Measurements on C (cubic) yield a density of 3.51 g/cm³.
By experiment, one obtains for CuSO4(H2O)5 (specific gravity at 60/60 F) a density of 2.286 g/cm³.